Laboratory data

CrS (four short bonds of 4+2 coordination, for Cr-S) | experimental | bond length 2.45 Å
Ce2TeO2 (average, coordination number 4, for Ce-Te) | experimental | bond length 3.51 Å
EuErCuTe3 (Cmcm, KZrCuS3 type, average over coordination polyhedron, for Eu-Te) | experimental | bond length 3.33 Å
CuO (short equatorial bonds of elongated CuO6 octahedron, for Cu-O) | experimental | bond length 1.95 Å
Tc (P63/mmc, hcp, for Tc-Tc, 298 K) | experimental | bond length 2.7 Å
BiVO4 (C2/c, clinobisvanite (monoclinic scheelite type), shorter of two V-O lengths, for V-O) | experimental | bond length 1.69 Å
ZnCl2(HCl)0.5(H2O) (Fdd2, shortest of four Zn-Cl distances, Zn-Cl(2), for Zn-Cl) | experimental | bond length 2.21 Å
Hf6Fe16Si7 (Fm-3m, powder, Mg6Cu16Si7 type, for Fe-Si) | experimental | bond length 2.34 Å
Hg4(AsF6)2 (longer bond within Hg4 2+ cation, for Hg-Hg) | experimental | bond length 2.62 Å
PdSb (P63/mmc, NiAs type, for Pd-Pd) | experimental | bond length 2.78 Å
CuInSe2 (I-42d, powder, chalcopyrite, slightly In-rich, for In-Se, 300 K) | experimental | bond length 2.588 Å
Cr (for Cr-Cr) | experimental | bond length 2.49 Å